Al2SiO4F2 (topaz, 298 K) | measured | unit cell a = 8.394 Å, b = 8.792 Å, c = 4.649 Å
TiO2 (TiO2-R (ramsdellite)) | measured | unit cell a = 4.9 Å, b = 9.46 Å, c = 2.96 Å
Ti3O5 (monoclinic) | measured | unit cell a = 9.44 Å, b = 3.8 Å, c = 9.75 Å
HoRu3B2 (P6/mmm, hexagonal CeCo3B2 type) | measured | unit cell a = 5.474 Å
BaTiO3 (Pm-3m, cubic perovskite, phase stable above 393 K) | measured | unit cell a = 4.012 Å
CBr4 (II (monoclinic)) | measured | unit cell a = 21.43 Å, b = 12.12 Å, c = 21.02 Å
Nd2CuO4 (I4/mmm, Nd2CuO4 type (T')) | measured | unit cell a = 3.941 Å, c = 12.163 Å
ZnS (hexagonal, 299 K) | measured | unit cell a = 3.823 Å, c = 6.261 Å
BeB2 | measured | unit cell a = 9.79 Å, c = 9.55 Å
HgBa2CuO4 (oxygen excess, O4+z) | measured | unit cell a = 3.89 Å
Pb2MnTeO6 (monoclinic, room-temperature phase, 298 K) | measured | unit cell a = 5.763 Å, b = 5.719 Å, c = 8.084 Å
Mg3SiO4F2 (norbergite, Pbnm setting) | measured | unit cell a = 4.707 Å, b = 10.265 Å, c = 8.724 Å